Measured properties

Q: What thermal conductivity has been measured for Os (residual resistivity 16.7 nohm cm, along c, 4 K)?
A: 590 W/(m K).

Q: What thermal conductivity has been measured for In1.81Sn0.19O3 (film, bixbyite, 200 nm polycrystalline film, through thickness, sputtered in 1.5% O2, composition from target)?
A: 5.2 W/(m K).

Q: What thermal conductivity has been measured for SiO2 (amorphous, fused silica, 100 K)?
A: 0.69 W/(m K).

Q: What thermal conductivity has been measured for Ge (Fd-3m, diamond cubic, 100 K)?
A: 232 W/(m K).

Task: give the experimental result for SiC (ceramic, sintered, 300 to 600 K).
Answer: thermal conductivity 90 W/(m K)

Task: give the experimental result for Al2O3 (ceramic, >99.9 wt% pure, 298 K).
Answer: thermal conductivity 39 W/(m K)

Task: give the experimental result for PbTe (6e+18 carriers per cm³, n-type, 373 K).
Answer: thermal conductivity 2.4 W/(m K)

Task: give the experimental result for Cu2Se (p-type, 298 K).
Answer: thermal conductivity 1.6 W/(m K)

Q: What thermal conductivity has been measured for As (α, 300 K)?
A: 50 W/(m K).

Q: What thermal conductivity has been measured for MgO (ceramic, purity above 99%, typical catalogue value, 673 K)?
A: 15 W/(m K).

Q: What thermal conductivity has been measured for Gd3Ga5O12 (Ia-3d, garnet, 300 K)?
A: 9 W/(m K).

Task: give the experimental result for B (400 K).
Answer: thermal conductivity 17 W/(m K)

Task: give the experimental result for CaCO3 (Pnma, aragonite).
Answer: thermal conductivity 2.2 W/(m K)

Q: What thermal conductivity has been measured for Ba8Ga16Si30 (Pm-3n, type I clathrate, lattice part, 10 K)?
A: 1.2 W/(m K).

Q: What thermal conductivity has been measured for KI (Fm-3m, NaCl structure, 298 K)?
A: 2.9 W/(m K).

Q: What thermal conductivity has been measured for Ag (approximate value, nonporous solid)?
A: 400 W/(m K).